Experimental results

[experimental] KF: formation enthalpy = -576 kJ/mol
[experimental] Ag2CrO4 (298 K): formation enthalpy = -712.1 kJ/mol
[experimental] Ba(ReO4)2(H2O)4: formation enthalpy = -3368 kJ/mol
[experimental] K2SO4 (arcanite): formation enthalpy = -1437 kJ/mol
[experimental] NaIO4 (298.15 K): formation enthalpy = -429.3 kJ/mol
[experimental] NaBH4 (cubic): formation enthalpy = -192 kJ/mol
[experimental] NaF (298 K): formation enthalpy = -571 kJ/mol
[experimental] CuO (298 K): formation enthalpy = -155.85 kJ/mol
[experimental] Mg(ClO4)2(H2O)2 (298 K): formation enthalpy = -1218.2 kJ/mol
[experimental] MnTe: formation enthalpy = -111.3 kJ/mol
[experimental] NaN3 (298 K): formation enthalpy = 22 kJ/mol
[experimental] KrF2 (solid, 298 K): formation enthalpy = 20 kJ/mol
[experimental] MgCl2(H2O)6 (C2/m, bischofite, 298 K): formation enthalpy = -2499 kJ/mol
[experimental] ZrO2 (α, 298 K): formation enthalpy = -1097.5 kJ/mol
[experimental] CdCl2(H2O)2.5 (monoclinic, 298 K): formation enthalpy = -1130 kJ/mol
[experimental] NaClO3 (298 K): formation enthalpy = -365.77 kJ/mol
[experimental] KF (cubic): formation enthalpy = -569 kJ/mol
[experimental] BaCl2(H2O)2 (P21/c, 298 K): formation enthalpy = -1461 kJ/mol
[experimental] MnCO3 (rhodochrosite, 298.15 K): formation enthalpy = -894.1 kJ/mol
[experimental] NiF2: formation enthalpy = -669 kJ/mol
[experimental] Cu2O (298.15 K): formation enthalpy = -171 kJ/mol
[experimental] SrH2 (298 K): formation enthalpy = -179.9 kJ/mol
[experimental] Mg2Sn: formation enthalpy = -84 kJ/mol
[experimental] As (yellow, relative to gray arsenic): formation enthalpy = 14.6 kJ/mol
[experimental] UO2Cl2 (powder, 298.15 K): formation enthalpy = -1246.4 kJ/mol
[experimental] Cu2S: formation enthalpy = -84.8 kJ/mol
[experimental] ZrC (298 K): formation enthalpy = -188.28 kJ/mol
[experimental] EuF3 (298 K): formation enthalpy = -1571 kJ/mol
[experimental] LiF (Fm-3m, NaCl type, 298 K): formation enthalpy = -613 kJ/mol
[experimental] TiH2 (from standard enthalpy of decomposition to metal and H2): formation enthalpy = -144 kJ/mol
[experimental] CaHPO4(H2O)2 (brushite, 298 K): formation enthalpy = -2403.6 kJ/mol
[experimental] Ag2S (acanthite, 298 K): formation enthalpy = -33.18 kJ/mol